Al (for Ni, 742 to 924 K) by measurement -> activation energy of diffusion 146 kJ/mol
Au (for Ag, 1004 to 1323 K) by measurement -> activation energy of diffusion 169 kJ/mol
Ni3Al (for Co) by measurement -> activation energy of diffusion 325 kJ/mol
Y3Al5O12 (for O, 1373 to 1658 K) by measurement -> activation energy of diffusion 304 kJ/mol